| formula | formation enthalpy [kJ/mol], measured |
|---|---|
| PbCrO4 (crocoite, 298 K) | -910.5 |
| Na2O2 (hexagonal, 298 K) | -513 |
| LiAlH4 | -116 |
| MgSiO3 (Pbca, 298 K) | -1546 |